Nb2AsC
Band gap: 0 eV

Ba0.5Sr0.5Nb2O6
Band gap: 3.4 eV